| formula | breakdown field [MV/cm], experimental |
|---|---|
| Sc2O3 (film) | 5 |
| Ta2O5 (film, reactively sputtered) | 1 |